{"formula": "CsZnErSe3 ((010) face, orthorhombic)", "source": "experimental", "optical gap [eV]": 2.63}
{"formula": "Lu2O3 (Ia-3, film, C-form, fundamental absorption edge, films 60-400 nm thick, 298 K)", "source": "experimental", "optical gap [eV]": 5.52}
{"formula": "CdS (powder, precipitated from aqueous solution)", "source": "experimental", "optical gap [eV]": 2.4}
{"formula": "Ti2O3 (powder, diluted powder absorption)", "source": "experimental", "optical gap [eV]": 0.15}
{"formula": "Bi2(Te0.88Se0.12)3 (film, 3.3e+19 carriers per cm³, n-type, not corrected for Burstein-Moss shift, FTIR transmission, 298 K)", "source": "experimental", "optical gap [eV]": 0.21}
{"formula": "SiO2 (amorphous, approximate; varies with processing conditions, optical absorption)", "source": "experimental", "optical gap [eV]": 9.0}
{"formula": "ZnO (film, direct, sputtered on glass, Tauc plot, 298 K)", "source": "experimental", "optical gap [eV]": 3.45}
{"formula": "Si (amorphous, film, a-Si:H, hydrogenated, undoped, inductive glow discharge, 1 kG field, optical absorption, 298 K)", "source": "experimental", "optical gap [eV]": 1.74}